Researchers measured Mg0.09Mn0.93Ca0.98SiO4 (Pnma, olivine, mean Si-O distance, for Si-O, 297 K) and found that its bond length is 1.635 Å.
When Mg28Ge10O48 (Pbam, Ge(2)-O(8), tetrahedral Ge, for Ge-O) is measured, the bond length is 1.78 Å.
When Cu3AsS4 (enargite, Cu(1) site, second bond, for Cu-S) is measured, the bond length is 2.35 Å.
When Ca2SiO4 (Pnma, γ (olivine type), mean, octahedral site A(2), for Ca-O) is measured, the bond length is 2.41 Å.
When MgSiO3 (enstatite, mean of six, M2 site, for Mg-O) is measured, the bond length is 2.151 Å.
When CaMgSi2O6 (C2/c, diopside, to O3 site, shorter bridging bond, for Si-O) is measured, the bond length is 1.675 Å.
When PbF2 (cubic, for Pb-F) is measured, the bond length is 2.567 Å.
Researchers measured BaSnF6 (R-3, KOsF6 type, for Sn-F) and found that its bond length is 1.95 Å.
Researchers measured Na0.21Nb6Cl10.5O3 (mean, apical Cl bridging two clusters, for Nb-Cl) and found that its bond length is 2.564 Å.
When Nd2Si2O7 (mean over SiO4 tetrahedra, for Si-O) is measured, the bond length is 1.626 Å.
Researchers measured Cs2LuNb6Cl17O (mean within Nb6 cluster, for Nb-Nb) and found that its bond length is 2.916 Å.
Researchers measured P2O5 (R3c, M-P2O5 (molecular lattice, P4O10 molecules), P(I)-O(I), terminal oxygen, for P-O) and found that its bond length is 1.4 Å.
When BeF2 (cristobalite, for Be-F) is measured, the bond length is 1.5 Å.
Researchers measured CuGaSe2 (I-42d, chalcopyrite, for Cu-Se) and found that its bond length is 2.45 Å.
Researchers measured YCl3 (C2/m, for Y-Cl) and found that its bond length is 2.5845 Å.
Researchers measured IrAs3 (Im-3, CoAs3 type (skutterudite), for As-As) and found that its bond length is 2.473 Å.
When U2N2S (P-3m1, La2O3 type, for U-S) is measured, the bond length is 2.87 Å.
When MnBr2 (P-3m1, CdI2 type, for Mn-Br) is measured, the bond length is 2.7 Å.
When Li2MnF5 (equatorial F, medium bond, for Mn-F) is measured, the bond length is 1.852 Å.
Researchers measured CrO3 (terminal oxygen, for Cr-O) and found that its bond length is 1.599 Å.
Researchers measured Na8Al6Si6O24Cl2 (sodalite, for Na-O) and found that its bond length is 2.351 Å.
When VCu3S4 (P-43m, sulvanite, for V-Cu) is measured, the bond length is 2.69 Å.
Researchers measured TiO2 (Pbca, brookite, fourth of 6 unequal bonds, for Ti-O) and found that its bond length is 1.99 Å.
When SiC (R3m, carborundum I (B7 type), for Si-C) is measured, the bond length is 1.9 Å.